Laboratory data

[experimental] Tl2Mn2O7 (pyrochlore): magnetic order = ferromagnetic
[experimental] PrNi2Si2 (modulated structure): magnetic order = antiferromagnetic
[experimental] TbNiC2: magnetic order = antiferromagnetic
[experimental] CeMg2 (Fd-3m, MgCu2 type): magnetic order = ferromagnetic
[experimental] HoCo1.96B2: magnetic order = antiferromagnetic
[experimental] ErRh4B4 (primitive tetragonal): magnetic order = ferromagnetic
[experimental] Cr0.970Ru0.030: magnetic order = antiferromagnetic
[experimental] Tm (P63/mmc, cph): magnetic order = ferrimagnetic
[experimental] SrEu2Fe2O7: magnetic order = antiferromagnetic
[experimental] Bi0.18Ca0.82MnO3 (perovskite, C-type, spins along c): magnetic order = antiferromagnetic
[experimental] FeO: magnetic order = antiferromagnetic
[experimental] CsNiF3 (P63/mmc, 2H perovskite, three-dimensional order below 2.65 K): magnetic order = antiferromagnetic
[experimental] La(Fe0.90Si0.10)13H1.1: magnetic order = ferromagnetic
[experimental] Sr2Cu3O5 (3-leg ladder): magnetic order = antiferromagnetic
[experimental] NdPtSi (I41md, LaPtSi type): magnetic order = antiferromagnetic
[experimental] KMnF3 (powder, perovskite, 4.2 K): magnetic order = antiferromagnetic